Reported measurements

composition & method & core-level binding energy [eV] \\
\hline
NiOOH (γ, 1s, for O) & experiment & 531 \\
NaF (2s, for F) & experiment & 31.3 \\
Ge (Ge 2p, substrate under ZrLaON interlayer, for Ge) & experiment & 1217.7 \\
CdPdF4 (3d5/2, for Pd) & experiment & 337.7 \\
Fe3O4 (film, Fe 2p, fitted component of mixed oxide scale on steel oxidised at 700 C, for Fe) & experiment & 709.4 \\
Al2O3 (film, 2p, oxide in AlOxNy film, for Al) & experiment & 75.2 \\
MnO (O 1s, for O) & experiment & 529.9 \\
Mn (2s, for Mn) & experiment & 768.7 \\
Pr (4d, unsplit, for Pr) & experiment & 114 \\
Cu2O (film, 2p3/2, for Cu) & experiment & 932.1 \\
U (6p1/2, for U) & experiment & 27 \\
Fe2O3 (film, Fe 2p3/2, surface oxide on M2 steel, C 1s at 284.8 eV, for Fe) & experiment & 710.1 \\
La (3d5/2, for La) & experiment & 835.9 \\
Zn (3d, approximate, relative to Fermi edge, for Zn) & experiment & 10 \\
W (4p1/2, for W) & experiment & 490 \\
Cr (2s, for Cr) & experiment & 695.7 \\